Q: What refractive index has been measured for ZrO2 (film, at 632.8 nm, pulsed-laser deposited, typical of bulk)?
A: 2.15.

Task: give the experimental result for As30Ge10S60 (amorphous, film, at 632.8 nm, after halogen lamp exposure).
Answer: refractive index 2.415

Task: give the experimental result for TiO2 (P42/mnm, at 1529.6 nm, rutile, in the basal plane).
Answer: refractive index 2.451

Task: give the experimental result for Pb(UO2)4(PO4)2(OH)4(H2O)7 (Cmcm, at 589 nm, renardite, middle principal value).
Answer: refractive index 1.736

Task: give the experimental result for CaHAsO4(H2O) (Pbcn, at 589 nm, haidingerite, least principal value).
Answer: refractive index 1.59

Task: give the experimental result for BaTiO3 (film, at 400 nm, tetragonal perovskite, Zn-doped, Zn:Ti 2 mol%, sol-gel on Si, 298 K).
Answer: refractive index 2.15

Task: give the experimental result for SrSO4 (Pnma, at 589 nm, celestite, greatest principal value).
Answer: refractive index 1.633

Task: give the experimental result for PrSF (at 589 nm, middle principal value).
Answer: refractive index 2.1

Task: give the experimental result for Co(NH3)4(NO2)2NO3 (trans isomer, greatest principal value).
Answer: refractive index 1.84

Q: What refractive index has been measured for GaAs (F-43m, at 1058 nm, zincblende)?
A: 3.479.

Q: What refractive index has been measured for SiO2 (amorphous, at 589 nm, quartz amorphised by shock wave)?
A: 1.46.

Q: What refractive index has been measured for Mg2SiO4 (at 589 nm, forsterite, least principal value)?
A: 1.65.

Task: give the experimental result for Al2O3 (at 589 nm, γ, cubic defect spinel).
Answer: refractive index 1.73

Q: What refractive index has been measured for Ca3Fe2(SiO4)3 (Ia-3d, at 589 nm, garnet, ideal end-member composition)?
A: 1.887.

Task: give the experimental result for NaBF4 (at 589 nm, ferruccite, orthorhombic).
Answer: refractive index 1.3012

Q: What refractive index has been measured for NaBO2(H2O)2 (at 589 nm, middle principal value)?
A: 1.473.